Experiments find that In0.30Ga0.70N (P63mc, film, wurtzite, A1, main component of two-peak fit, grown at 960 C) has a zone-centre LO phonon of 693 cm⁻¹.

Experiment gives BaF2 (Fm-3m, fluorite, 298 K) a zone-centre LO phonon of 326 cm⁻¹.